Laboratory data

Q: What linear thermal expansion coefficient has been measured for CaMg0.7Al0.6Si1.7O6 (clinopyroxene, mean from room temperature, along a)?
A: 8.1 10⁻⁶/K.

Q: What linear thermal expansion coefficient has been measured for PbI2 (hexagonal, along a, 298 K)?
A: 31 10⁻⁶/K.

Q: What linear thermal expansion coefficient has been measured for Gd (along c, 600 K)?
A: 12.5 10⁻⁶/K.

Q: What linear thermal expansion coefficient has been measured for S (298 K)?
A: 64.8 10⁻⁶/K.